Experimental results

Q: What elastic constant C13 has been measured for HgIn2Te4 (I-42m, defect stannite, 77 K)?
A: 21.8 GPa.

Task: give the experimental result for Sn (white tin, 288 K).
Answer: elastic constant C13 44 GPa

Q: What elastic constant C13 has been measured for MnF2 (100 K)?
A: 74.4 GPa.

Task: give the experimental result for Mg1.82Fe0.18SiO4 (olivine, 298 K).
Answer: elastic constant C13 70.5 GPa

Task: give the experimental result for LiNbO3 (trigonal, 293 K).
Answer: elastic constant C13 75 GPa

Q: What elastic constant C13 has been measured for AlN (film, sputtered c-axis-oriented polycrystalline film)?
A: 123 GPa.

Task: give the experimental result for Zn (P63/mmc, hcp, 298 K).
Answer: elastic constant C13 50.1 GPa

Q: What elastic constant C13 has been measured for CdS (P63mc, wurtzite, adiabatic, 300 K)?
A: 45.67 GPa.